Fe0.942Si0.058 ((100) face, in liquid hydrogen, single test, 3% Si taken as weight percent) | experimental | surface energy 1.36 J/m²
SrF2 (Fm-3m, fluorite) | experimental | surface energy 0.42 J/m²